Laboratory data

As measured, ZrB2 (ceramic, 1673 K) is found to have a Young's modulus of 360 GPa.
As measured, TiSi2 (293 K) is found to have a Young's modulus of 258.9 GPa.
As measured, Ca4Al2Fe2O10 is found to have a Young's modulus of 125 GPa.
W (fiber) was studied experimentally, and its Young's modulus equals 410 GPa.
As measured, Au (Fm-3m, fcc) is found to have a Young's modulus of 82.7 GPa.
As measured, Si3N4 (amorphous, film, stoichiometric film) is found to have a Young's modulus of 270 GPa.
As measured, Al2O3 (ceramic, fully dense) is found to have a Young's modulus of 385 GPa.
Al2O3 (ceramic, 99.5% dense) was studied experimentally, and its Young's modulus equals 370 GPa.
Ba (Im-3m, bcc) was studied experimentally, and its Young's modulus equals 12.9 GPa.
As measured, W (drawn wire fibre) is found to have a Young's modulus of 400 GPa.
Zn (hexagonal) was studied experimentally, and its Young's modulus equals 105 GPa.
V (373 K) was studied experimentally, and its Young's modulus equals 127 GPa.